Reported measurements

formula & method & formation enthalpy [kJ/mol] \\
\hline
PbCrO4 (monoclinic) & experiment & -915 \\